compound, source, activation energy of ionic conduction [eV]
"BaCe0.9Eu0.1O3 (ceramic, perovskite, bulk (grain interior) proton conduction in humid air, fit to sigma*T, oxygen-deficient O3-delta, for H)", measured, 0.55
Ag0.35Bi0.65F2.30 (for F), measured, 0.47
"(CeO2)0.95(Y2O3)0.05 (Fm-3m, fluorite, extrinsic, from log(conductivity x T) vs 1/T, includes defect association, for O)", measured, 0.83
"Mg2SiO4 (conductivity at least partly ionic, 1213 to 1433 K)", measured, 0.83
NaCl (doped with Ca2+), measured, 1
"LiZr2(PO4)3 (β (orthorhombic), above the transition near 300 C, for Li)", measured, 0.44
NaBrO3 (323 to 435 K), measured, 0.46
"AgI (α, for Ag, 418 to 828 K)", measured, 0.052
RbAg4I5 (near room temperature), measured, 0.09
"V2O5(H2O)1.8 (hydrous oxide, proton conduction, above 260 K transition, for H)", measured, 0.35
Ba0.55La0.45F2.45 (for F), measured, 0.57
(ZrO2)0.92(Y2O3)0.08 (for O), measured, 0.84
"Ce0.82Dy0.155Sr0.025O2 (ceramic, grain conductivity, sintered at 1250 C, oxygen-deficient, for O, 523 to 773 K)", measured, 0.87
CsBr (573 to 748 K), measured, 1.3
"NaI (Fm-3m, NaCl structure, 443 to 623 K)", measured, 0.6
"KBr (low-temperature range, from ln(sigma) vs 1/T, 523 to 673 K)", measured, 0.97